Values from experiment

As measured, Al2O3 (amorphous, film, at 11 nm depth, 69 nm film on Si) is found to have a nanoindentation hardness of 12 GPa. As measured, Si ((111) face, 70 uN load, about 3 nm indentation depth) is found to have a nanoindentation hardness of 15.8 GPa. TiN1.05 (Fm-3m, film, NaCl type, sputtered, -200 V substrate bias, 724 nm thick) was studied experimentally, and its nanoindentation hardness equals 12.9 GPa. As measured, In0.005PbSe (polycrystal, hot-pressed) is found to have a nanoindentation hardness of 0.6 GPa.